Values from experiment

- Ca(UO2)2V2O8(H2O)4 (at 589 nm, tyuyamunite, middle principal value): refractive index (measured) 1.93
- Al2SiO4F2 (at 589 nm, topaz, mean of the principal indices): refractive index (measured) 1.622
- InP (at 1208 nm): refractive index (measured) 3.23
- NaCl (mid-range infrared, rounded): refractive index (measured) 1.5
- (Bi2O3)(UO3)2(H2O)3 (at 589 nm, uranosphaerite, least principal value): refractive index (measured) 1.955
- Sc2O3 (ceramic, at 532 nm): refractive index (measured) 2.01
- CdS (film, at 400 nm): refractive index (measured) 2.01
- SiO2 (amorphous, at 633 nm, fused silica): refractive index (measured) 1.456
- Ce2Pt3(CN)12(H2O)18 (at 589 nm, middle principal value): refractive index (measured) 1.66
- Ca3Al2(SiO4)3 (at 589 nm, grossular garnet, approximate): refractive index (measured) 1.74
- NH4NO3 (Pmmn, at 588 nm, orthorhombic, stable -18 to 32 C, least principal value): refractive index (measured) 1.413
- InAs (at 688.8 nm): refractive index (measured) 3.851
- Ca4Al2O6(ClO3)2(H2O)10 (at 589 nm, along c): refractive index (measured) 1.521
- AsS (P21/c, realgar, greatest principal value): refractive index (measured) 2.61
- Ca(UO2)2(AsO4)2(H2O)8 (at 589 nm, uranospinite, rhombic variety, middle principal value): refractive index (measured) 1.582
- As2Se3 (amorphous, film, at 632.8 nm, 60 nm film): refractive index (measured) 3.18